Laboratory data

Measurements on Tb3Fe26Cr3 (polycrystal, site group 5 (Fe2, Fe4), for Fe, 4.2 K) yield a hyperfine field of 18.5 T.

By experiment, one obtains for CoFe2O4 (Fd-3m, spinel, B site with 0 Co nearest A neighbours, quenched sample, for Fe, 298 K) a hyperfine field of 51.5 T.

By experiment, one obtains for Fe (dilute Sb-122 impurity implanted in Fe, for Sb) a hyperfine field of 23.4 T.

Measurements on Tb (for Tb, 4.2 K) yield a hyperfine field of 307.9 T.

Measurements on BaFe12O19 (polycrystal, M-type hexaferrite, 12k site, for Fe, 298 K) yield a hyperfine field of 41.1 T.

Measurements on NpAs2 (for Np, 4.2 K) yield a hyperfine field of 288 T.

By experiment, one obtains for FeOOH (α, for Fe, 300 K) a hyperfine field of 38.4 T.

By experiment, one obtains for Fe2O3 (R-3c, powder, hematite, natural hematite in red ochre, minor component (15% area), for Fe, 298 K) a hyperfine field of 51.4 T.

Measurements on Co (fcc, for Co, 0 K) yield a hyperfine field of 21.34 T.

By experiment, one obtains for GdRh2 (for Gd) a hyperfine field of 10 T.

Measurements on GdFe2 (middle of three lines, for Fe, 4.2 K) yield a hyperfine field of 24.33 T.

By experiment, one obtains for Fe2Te3O9 (for Fe) a hyperfine field of 52.5 T.